Table 4. Gap of some solids
Material	Eg (eV)
CeRhSi3	0
Rh2S3	0.8